{"formula": "Ca3Fe2(SiO4)3 (Ia-3d, andradite garnet, gemstone)", "source": "experimental", "refractive index": 1.87}